Measured properties

| composition | zone-centre TO phonon [cm⁻¹], experimental |
|---|---|
| AlAs (F-43m, zincblende, 300 K) | 361.7 |
| ZnS (P63mc, wurtzite, E1, in the basal plane, 300 K) | 274 |
| ZnS (P63mc, wurtzite, A1) | 270 |
| ZnS (P63mc, wurtzite, A1) | 273 |
| ZnSe (F-43m, zincblende, 300 K) | 205 |
| KF (Fm-3m, NaCl type) | 190 |
| ZnSe (F-43m, sphalerite) | 212 |
| CsCl | 107 |